{"formula": "Pb (chemical lead, from specific gravity)", "source": "measured", "density [g/cm³]": 11}
{"formula": "Ni2MnGa (Fm-3m, L21, X-ray density from cell 5.827 A, 293 K)", "source": "measured", "density [g/cm³]": 8.1}
{"formula": "ZnS (F-43m, polycrystal, zincblende)", "source": "measured", "density [g/cm³]": 4.1}
{"formula": "Ca3Al2Si3O12 (298 K)", "source": "measured", "density [g/cm³]": 3.6}
{"formula": "Ag3Pb4As4Sb7Mn2S24 (oyonite, calculated from X-ray cell)", "source": "measured", "density [g/cm³]": 5.3}
{"formula": "W2C (hexagonal close-packed, given as specific gravity)", "source": "measured", "density [g/cm³]": 17}
{"formula": "Li2S", "source": "measured", "density [g/cm³]": 1.6}
{"formula": "HgAl2Te4 (defect chalcopyrite or defect stannite, 298 K)", "source": "measured", "density [g/cm³]": 5.8}
{"formula": "ZnSe (F-43m, zincblende)", "source": "measured", "density [g/cm³]": 5.3}
{"formula": "Ni (polycrystal, electroformed, 99.8% pure, 293 K)", "source": "measured", "density [g/cm³]": 8.9}
{"formula": "MnF2(HF)5(H2O)6", "source": "measured", "density [g/cm³]": 1.9}
{"formula": "K2FeCl5(H2O) (orthorhombic)", "source": "measured", "density [g/cm³]": 2.3}
{"formula": "Ag2HgSI2 (orthorhombic, X-ray density)", "source": "measured", "density [g/cm³]": 6.3}
{"formula": "Bi (specific gravity relative to water)", "source": "measured", "density [g/cm³]": 9.8}
{"formula": "C60 (Immm, polycrystal, 3D-polymerized body-centred orthorhombic, phase A, quenched from 13 GPa, 820 K)", "source": "measured", "density [g/cm³]": 2.5}
{"formula": "Ca3Fe2(SiO4)3 (Ia-3d, andradite garnet, natural gemstone)", "source": "measured", "density [g/cm³]": 3.9}
{"formula": "Ca6Si2O7(OH)6 (tricalcium silicate hydrate)", "source": "measured", "density [g/cm³]": 2.6}
{"formula": "MgB12 (293 K)", "source": "measured", "density [g/cm³]": 2.5}
{"formula": "KNO3 (saltpetre)", "source": "measured", "density [g/cm³]": 2.1}
{"formula": "Sn (body-centred tetragonal, 293 K)", "source": "measured", "density [g/cm³]": 7.3}
{"formula": "NH4NO3 (Pnma, G0_10 orthorhombic, stable 32.1 to 84.2 C)", "source": "measured", "density [g/cm³]": 1.7}
{"formula": "La (α, hcp)", "source": "measured", "density [g/cm³]": 6.2}
{"formula": "Ag2Hg3 (moschellandsbergite)", "source": "measured", "density [g/cm³]": 14}
{"formula": "RbCl (210 K)", "source": "measured", "density [g/cm³]": 2.8}
{"formula": "BeO (theoretical density)", "source": "measured", "density [g/cm³]": 3}
{"formula": "Mg3N2 (Mn2O3 type)", "source": "measured", "density [g/cm³]": 2.7}
{"formula": "CaCrO4 (chromatite)", "source": "measured", "density [g/cm³]": 3.1}
{"formula": "CaWO4 (I41/a, scheelite, 293 K)", "source": "measured", "density [g/cm³]": 6.1}
{"formula": "PH4I", "source": "measured", "density [g/cm³]": 2.9}
{"formula": "Ca3Mg3(UO2)2(CO3)6(OH)4(H2O)18 (rabbittite)", "source": "measured", "density [g/cm³]": 2.6}
{"formula": "Ca7(SiO4)3(OH)2 (Pnma, chegemite, X-ray density)", "source": "measured", "density [g/cm³]": 2.9}
{"formula": "Ag2CdSnSe4 (orthorhombic, calculated from X-ray lattice parameters)", "source": "measured", "density [g/cm³]": 5.8}